Q: What linear thermal expansion coefficient has been measured for Os (powder, hexagonal, along a, 323 K)?
A: 4 10⁻⁶/K.

Q: What linear thermal expansion coefficient has been measured for BeO (ceramic, substrate, 298 to 573 K)?
A: 7.8 10⁻⁶/K.

Q: What linear thermal expansion coefficient has been measured for AlN (ceramic, typical value, package substrate ceramic)?
A: 4.5 10⁻⁶/K.

Task: give the experimental result for Al2O3 (α (sapphire), along c, 296 K).
Answer: linear thermal expansion coefficient 6.7 10⁻⁶/K